Reported measurements

[lab-measured] Ba3Zn0.7Co0.3NbTaO9 (ceramic, perovskite, at microwave frequency, over 95.5% dense): static permittivity = 36.58
[lab-measured] Sr2Nb2O7 (ceramic, at 1 kHz, undoped, about 92% dense, 293 K): static permittivity = 53
[lab-measured] Pb((Zn0.3333Nb0.6667)0.35(Zr0.47Ti0.53)0.65)O3 (ceramic, perovskite, at 1 kHz, morphotropic phase boundary composition, 298 K): static permittivity = 1600
[lab-measured] Ba0.4Sr0.6TiO3 (film, at 1 MHz, as-deposited film on LaAlO3, 300 K): static permittivity = 2960
[lab-measured] Ca0.7Nd0.2TiO3 (ceramic, microwave frequency): static permittivity = 107
[lab-measured] Fe2O3 (R-3c, hematite): static permittivity = 25
[lab-measured] AgGaS2 (clamped, along a): static permittivity = 10
[lab-measured] Si (at 10 MHz to 1 GHz, 4.2 K): static permittivity = 12.1